When Fe2O3 (R-3c, α, corundum, canted spin structure) is measured, the Néel temperature is 950 K.
Researchers measured NdPt4Ge12 (Im-3, filled skutterudite) and found that its Néel temperature is 0.67 K.
Researchers measured USb (Fm-3m, NaCl type) and found that its Néel temperature is 243 K.
Researchers measured PuPt3 and found that its Néel temperature is 40 K.
Researchers measured MnTiO3 (II) and found that its Néel temperature is 24 K.
Researchers measured KCuF3 and found that its Néel temperature is 38 K.
When USb2 (powder) is measured, the Néel temperature is 202 K.
When CoCO3 (R-3c, calcite type) is measured, the Néel temperature is 18 K.
When BaCoF4 (Cmc21) is measured, the Néel temperature is 70 K.
When GdIn is measured, the Néel temperature is 28 K.
Researchers measured V2O3 (coincides with the structural and semiconductor-metal transition) and found that its Néel temperature is 155 K.
When CePt3Si is measured, the Néel temperature is 2.3 K.
Researchers measured YBa2Cu3O6 (approximate, Cu2 site moments) and found that its Néel temperature is 450 K.
When NpPd3 (cubic) is measured, the Néel temperature is 55 K.
Researchers measured Er (c-axis sinusoidal order) and found that its Néel temperature is 84 K.
When La0.5Ca0.5MnO3 (CE-type, from ferromagnetic state, coincides with charge ordering) is measured, the Néel temperature is 135 K.
When Fe2O3 (R-3c, α, corundum, weak parasitic ferromagnetism below this temperature) is measured, the Néel temperature is 953 K.
Researchers measured GdFeO3 (Pnma, orthorhombic Pbnm perovskite, ordering of Gd spins only, for Gd) and found that its Néel temperature is 2.5 K.
When Eu (simple helical order) is measured, the Néel temperature is 90 K.
Researchers measured GeCo2O4 (spinel) and found that its Néel temperature is 24 K.
When MnS (α, approximate) is measured, the Néel temperature is 150 K.
Researchers measured Cr0.938Co0.062 and found that its Néel temperature is 317 K.
When Co3La2(NO3)12(H2O)24 is measured, the Néel temperature is 0.18 K.
Researchers measured Cr1.4Fe0.6O3 and found that its Néel temperature is 222 K.
When NiTiO3 is measured, the Néel temperature is 25 K.
Researchers measured FeBr2 and found that its Néel temperature is 14 K.
Researchers measured Yb2Ir2O7 (Fd-3m, pyrochlore, onset of long-range all-in/all-out Ir order) and found that its Néel temperature is 130 K.
When Tb (onset of helical order) is measured, the Néel temperature is 228 K.
When Cr0.99Fe0.01 is measured, the Néel temperature is 300 K.
Researchers measured DyVO3 (distorted perovskite, V sublattice) and found that its Néel temperature is 112 K.
When Ce3Pd20Si6 (Fm-3m, dipolar order on 4a Ce site; quadrupolar transition at 0.5 K) is measured, the Néel temperature is 0.31 K.
When MnWO4 (polycrystal, upper of two heat capacity peaks, other at 12.57 K) is measured, the Néel temperature is 13 K.